Values from experiment

## CdI2 (at 400 nm, approximate, uniaxial negative, near absorption threshold)
Experimental results
birefringence: 0.3

## Al2SiO5 (at 589 nm, kyanite, maximum birefringence)
Experimental results
birefringence: 0.016

## KAlSi3O8 (at 589 nm, microcline, amazonite variety)
Experimental results
birefringence: 0.008

## Al16(PO4)8(SO4)3(OH)18(H2O)10 (polycrystal, at 589 nm, kribergite, approximate value, approximate formula)
Experimental results
birefringence: 0.002

## CaAl2Si2O8(H2O)4 (at 589 nm, gismondine)
Experimental results
birefringence: 0.015

## Tl2Mg(SeO4)2(H2O)6 (at 589 nm, monoclinic Tutton's salt)
Experimental results
birefringence: 0.0154

## CaB2Si2O8 (at 589 nm, danburite)
Experimental results
birefringence: 0.007

## BaTiO3 (at 632.8 nm, tetragonal)
Experimental results
birefringence: 0.047

## NaN3 (at 589 nm)
Experimental results
birefringence: 0.36

## KAlSi3O8 (P-1, at 589 nm, microcline)
Experimental results
birefringence: 0.007

## NaAlSi2O6 (at 589 nm, jadeite, gamma minus alpha)
Experimental results
birefringence: 0.015

## Al2SiO5 (at 589 nm, sillimanite)
Experimental results
birefringence: 0.021

## BeAl2O4 (at 589 nm, chrysoberyl)
Experimental results
birefringence: 0.007

## FeCO3 (R-3c, at 589 nm, siderite)
Experimental results
birefringence: 0.242

## CaCO3 (Pnma, at 589 nm, aragonite)
Experimental results
birefringence: 0.155

## Rb2Mn(SeO4)2(H2O)6 (at 589 nm, monoclinic Tutton's salt)
Experimental results
birefringence: 0.0164

## HgGa2S4 (I-4, defect chalcopyrite, approximate)
Experimental results
birefringence: 0.06

## NaClO4
Experimental results
birefringence: 0.012

## Al(OH)3 (at 589 nm, gibbsite, maximum birefringence)
Experimental results
birefringence: 0.023

## Al2O3 (R-3c, corundum, average value for the natural mineral)
Experimental results
birefringence: 0.0085

## Al2Si4O10(OH)2 (pyrophyllite, approximate value)
Experimental results
birefringence: 0.05

## Al2O3 (R-3c, corundum, Cr-doped (ruby), hydrothermally grown)
Experimental results
birefringence: 0.008

## Pb5(VO4)3Cl (at 589 nm, vanadinite, uniaxial negative)
Experimental results
birefringence: 0.066

## CoCO3 (sphaerocobaltite)
Experimental results
birefringence: 0.254